{"formula": "Na2B4O7 (293 K)", "source": "measured", "heat capacity [J/(mol K)]": 186}
{"formula": "Zr (273 to 373 K)", "source": "measured", "heat capacity [J/(mol K)]": 25.2}
{"formula": "Na (mean over 0-100 °C, 273 to 373 K)", "source": "measured", "heat capacity [J/(mol K)]": 28.5}
{"formula": "Mg3Si4O10(OH)2 (talc, 299.39 K)", "source": "measured", "heat capacity [J/(mol K)]": 321.5}
{"formula": "Ta (technically pure, 298 K)", "source": "measured", "heat capacity [J/(mol K)]": 25.5}
{"formula": "VB2 (P6/mmm, AlB2 type)", "source": "measured", "heat capacity [J/(mol K)]": 46.98}
{"formula": "FeCO3 (R-3c, siderite)", "source": "measured", "heat capacity [J/(mol K)]": 82.1}
{"formula": "LiAlSi2O6 (spodumene, 298.15 K)", "source": "measured", "heat capacity [J/(mol K)]": 158.9}